| compound | thermal conductivity [W/(m K)], experimental |
|---|---|
| MgAl2O4 (Fd-3m, ceramic, spinel) | 10 |
| Cu (573 K) | 384 |
| Y3Al5O12 (Yb-doped laser crystal) | 11 |
| Gd2Zr2O7 (ceramic, pyrochlore, approximate value, 973 K) | 1.6 |
| Ho (hexagonal) | 16 |
| SiC (ceramic, hot-pressed, mean over range, 300 to 1260 K) | 90 |
| Ag (99.9% purity, 273.15 K) | 410.54 |
| W (273 to 373 K) | 185 |
| B (100 K) | 170 |
| TaB2 (2300 K) | 36.2 |
| Th (1000 K) | 56.9 |
| CaF2 (cubic, 500 K) | 5.5 |